According to lab measurements, Mg2SiO4 (Pnma, forsterite) has a thermal conductivity of 0.08 W/(cm K). According to lab measurements, K (Im-3m, bcc, 295 K) has a thermal conductivity of 0.98 W/(cm K). In the laboratory, SiC (P63mc, 6H, N-doped, 8e15 cm-3, in the basal plane, 300 K) shows a thermal conductivity of 3.6 W/(cm K). In the laboratory, Ba2NaNb5O15 shows a thermal conductivity of 0.02 W/(cm K).